Reported measurements

## Ni0.1Fe0.9
Measured results
saturation magnetisation: 2.09 T

## Fe (near 0 K)
Measured results
saturation magnetisation: 2.1898 T

## Co (290 K)
Measured results
saturation magnetisation: 1.757 T

## BaNi2Fe16O27 (W-type, 298 K)
Measured results
saturation magnetisation: 0.4145 T

## Fe0.879Si0.121 (α-Fe solid solution, 6.5 wt% Si)
Measured results
saturation magnetisation: 1.82 T

## Fe0.923Si0.077 (4 wt% Si, 298 K)
Measured results
saturation magnetisation: 1.97 T

## Fe79B16Si5 (amorphous)
Measured results
saturation magnetisation: 1.58 T

## Mg0.5Mn0.51Zn0.42Fe1.57O4 (88 K)
Measured results
saturation magnetisation: 0.596 T

## Fe (approximate maximum magnetization)
Measured results
saturation magnetisation: 2.161 T

## BaMnZnFe16O27 (W-type hexagonal ferrite, 293 K)
Measured results
saturation magnetisation: 0.465 T

## Fe80Mo12Sm8 (I4/mmm, ThMn12 type)
Measured results
saturation magnetisation: 1 T

## Ni (300 K)
Measured results
saturation magnetisation: 0.6095 T

## Fe4N (298 K)
Measured results
saturation magnetisation: 1.74 T

## Fe (99.9% purity)
Measured results
saturation magnetisation: 2.15 T

## MnFe2O4 (film, spinel, pulsed-laser-deposited film, partly inverted cation distribution, 298 K)
Measured results
saturation magnetisation: 0.4218 T

## EuS
Measured results
saturation magnetisation: 1.49 T

## Fe40Ni38Mo4B18 (amorphous)
Measured results
saturation magnetisation: 0.88 T

## CoFe2O4 (293 K)
Measured results
saturation magnetisation: 0.528 T

## Tb (0 K)
Measured results
saturation magnetisation: 3.409 T

## Fe (bcc)
Measured results
saturation magnetisation: 2.1 T

## Ni50.7Mn26.1Ga23.1 (10M martensite)
Measured results
saturation magnetisation: 0.677 T

## Mn2RuGa (film, L2_1, sputtered film on MgO (001), 300 K)
Measured results
saturation magnetisation: 0.093 T

## Fe0.942Si0.058 (grain-oriented, 3 wt% Si)
Measured results
saturation magnetisation: 2.01 T

## Ba2Zn2Fe12O22 (Y-type, 293 K)
Measured results
saturation magnetisation: 0.285 T